Experiment gives InAs (F-43m, zincblende, conductivity, 77 K) an electron mass of 0.027 m_e.

Experiments find that Ge (density-of-states, including 4 valleys) has an electron mass of 0.56 m_e.

Experiments find that GaN (P63mc, wurtzite) has an electron mass of 0.19 m_e.

Experiment gives AgBr (weighted average over directions) an electron mass of 0.29 m_e.

Experiments find that PbS (longitudinal, 77 K) has an electron mass of 0.11 m_e.

Experiments find that ZnSe (zincblende and wurtzite not distinguished, 300 K) has an electron mass of 0.17 m_e.

Experiment gives AgBr (polaron mass, cold carriers, low temperature) an electron mass of 0.289 m_e.

Experiment gives ZnS an electron mass of 0.38 m_e.

Experiments find that Ge (diamond structure, longitudinal) has an electron mass of 1.58 m_e.

Experiments find that PbS (n-type, nearly spherical band, carrier density of order 1e18 cm-3) has an electron mass of 0.14 m_e.

Experiment gives AlAs (X-point minimum, approximate, longitudinal) an electron mass of 1.1 m_e.

Experiment gives GaSb (zone-centre conduction band minimum) an electron mass of 0.041 m_e.